Cu50Mn25Al21Ga4 (polycrystal, Heusler, melt-spun ribbon, 5 K) by measurement -> magnetic order ferromagnetic
EuGdCuTe3 by measurement -> magnetic order ferrimagnetic
CeB6 (below 2.3 K) by measurement -> magnetic order antiferromagnetic
Dy (below 88 K, helical from 88 to 176 K) by measurement -> magnetic order ferromagnetic
Ti0.72Fe2.28O4 (Fd-3m, spinel) by measurement -> magnetic order ferrimagnetic
NiPdF6 by measurement -> magnetic order ferromagnetic
ErCrO3 (orthorhombic) by measurement -> magnetic order antiferromagnetic
SrRuO3 (film, film on SrTiO3, thicker than 2 monolayers) by measurement -> magnetic order ferromagnetic